composition & method & melting point [K] \\
\hline
TiC (face-centered cubic, congruent, maximum at about 44 at.% C) & experiment & 3340 \\
SO2 & experiment & 198 \\
N2H4 (monoclinic) & experiment & 275 \\
NaOH(H2O) (congruent) & experiment & 337 \\
MgO & experiment & 3250 \\
Sn (lowest-melting solid form) & experiment & 505 \\
YF3 & experiment & 1430 \\
ClNO (solid) & experiment & 214 \\
La2(Zr0.7Ce0.3)2O7 & experiment & 2410 \\
Ta & experiment & 3270 \\
Ar (solid, approximate value) & experiment & 84 \\
CaKP3O9 & experiment & 1120 \\